YbGeSe3 (experimental density) | experimental | density 4.01 g/cm³
Pb4Cu(SO4)2(OH)6 (chenite, measured specific gravity) | experimental | density 5.98 g/cm³
PtAs2 (Pa-3, sperrylite, pyrite type, natural mineral, specific gravity relative to water at 4 C, 292.65 K) | experimental | density 10.58 g/cm³
NaCa2Al5Si5O20(H2O)6 (thomsonite) | experimental | density 2.34 g/cm³
Pu (δ', tetragonal) | experimental | density 16 g/cm³
PbS (galena) | experimental | density 7.45 g/cm³
Fe (ingot iron, average specific gravity) | experimental | density 7.87 g/cm³
OHg2NH2OH | experimental | density 7.42 g/cm³